Measured properties

[experimental] SiC (α, whisker, along whisker axis): Young's modulus = 485 GPa
[experimental] Ti2AlC (211 MAX phase): Young's modulus = 277 GPa
[experimental] WC: Young's modulus = 710 GPa
[experimental] AlCrNbSiTiVN6 (film, nominal equimolar metals): Young's modulus = 350 GPa